| Crystal | Eg (eV) |
|---|---|
| dilithium tungstate | 4.1 |
| lithium zinc phosphide | 2.04 |